Reported measurements

## Al2O3 (ceramic, 99.7% pure)
Lab-measured results
linear thermal expansion coefficient: 5 10⁻⁶/K

## Pt (289 to 329 K)
Lab-measured results
linear thermal expansion coefficient: 8.9 10⁻⁶/K

## Bi2O3 (δ, mean over a temperature range, 923 to 1098 K)
Lab-measured results
linear thermal expansion coefficient: 24 10⁻⁶/K

## Tl (hcp)
Lab-measured results
linear thermal expansion coefficient: 29 10⁻⁶/K

## Mo (1073 K)
Lab-measured results
linear thermal expansion coefficient: 6 10⁻⁶/K

## C (Fd-3m, film, diamond, CVD diamond, 773 K)
Lab-measured results
linear thermal expansion coefficient: 3.8 10⁻⁶/K

## NaAlSi3O8 (albite, along normal to (010), 298 K)
Lab-measured results
linear thermal expansion coefficient: 3.6 10⁻⁶/K

## Si3N4 (ceramic)
Lab-measured results
linear thermal expansion coefficient: 3.2 10⁻⁶/K

## Zr (273 to 373 K)
Lab-measured results
linear thermal expansion coefficient: 5.8 10⁻⁶/K

## Sn (I41/amd, β (white tin), along c, 73 K)
Lab-measured results
linear thermal expansion coefficient: 21 10⁻⁶/K

## Cu (technical-grade copper)
Lab-measured results
linear thermal expansion coefficient: 17 10⁻⁶/K

## Si3N4 (mixture of α and β)
Lab-measured results
linear thermal expansion coefficient: 2.8 10⁻⁶/K

## Al2O3 (ceramic, 99.8% pure, zero porosity, 298 to 1273 K)
Lab-measured results
linear thermal expansion coefficient: 8.1 10⁻⁶/K

## Ni0.749Mn0.248Fe0.003 (polycrystal, annealed wire, 0.15-0.3 wt% Si, above 751 K phase transition, 841 K)
Lab-measured results
linear thermal expansion coefficient: 20 10⁻⁶/K

## Ni (film, average for polycrystalline thin film)
Lab-measured results
linear thermal expansion coefficient: 13 10⁻⁶/K

## MgO (powder, coarse-grained sample, 373 K)
Lab-measured results
linear thermal expansion coefficient: 12 10⁻⁶/K